## Al2O3 (R-3c, at 589 nm, corundum, mean over directions)
Experimental results
refractive index: 1.8

## C (amorphous, at 500 nm, elemental carbon from combustion (soot))
Experimental results
refractive index: 1.8

## LiAlSi4O10 (at 589 nm, petalite, birefringent)
Experimental results
refractive index: 1.5

## ZrSiO4 (at 589 nm, zircon (high type), along c)
Experimental results
refractive index: 2

## ZnSe (F-43m, zincblende)
Experimental results
refractive index: 2.7

## BeAl2O4 (at 589 nm, chrysoberyl, single value for birefringent crystal)
Experimental results
refractive index: 1.7

## Au (at 10000 nm)
Experimental results
refractive index: 8.2

## HfOCl2(H2O)8 (at 589 nm, tetragonal, in the basal plane)
Experimental results
refractive index: 1.6

## ZnS (at 10600 nm, α (hexagonal), in the basal plane)
Experimental results
refractive index: 2.2

## KCa4B22O32(OH)10Cl(H2O)4 (P1, at 589 nm, volkovskite, least principal value)
Experimental results
refractive index: 1.5

## LiNbO3 (film, at 633 nm, TM polarisation, sputtered on sapphire)
Experimental results
refractive index: 2.2

## CsI (at 310 nm, at emission peak wavelength)
Experimental results
refractive index: 1.9

## SiC (at 616 nm, β)
Experimental results
refractive index: 2.6

## TiO2 (film, at 530 nm, evaporated from TiO, substrate 450 C)
Experimental results
refractive index: 2.6

## K2MgSi3O8 (at 589 nm, in the basal plane)
Experimental results
refractive index: 1.5

## Pd2Si (at 619.9 nm, hexagonal, in the basal plane)
Experimental results
refractive index: 2.7

## Yb2Si2O7 (C2/m, at 589 nm, keiviite-(Yb), thortveitite type, natural mineral, some Y substitution, middle principal value)
Experimental results
refractive index: 1.8

## C (at 1e+06 nm, diamond, at 300 GHz, partly sample-dependent)
Experimental results
refractive index: 2.4

## PbSO4 (at 589 nm, anglesite, single value)
Experimental results
refractive index: 1.9

## CuSO4(H2O)5 (at 589 nm, greatest principal value)
Experimental results
refractive index: 1.5

## B2O3 (at 589 nm)
Experimental results
refractive index: 1.6

## GaAs (amorphous, film, at 2480 nm, flash evaporated at 100 K, annealed at 525 K)
Experimental results
refractive index: 3.6

## CeAsO4 (P21/c, at 589 nm, gasparite, monazite type, natural mineral, middle principal value)
Experimental results
refractive index: 1.8

## Ni (at 10600 nm)
Experimental results
refractive index: 9.1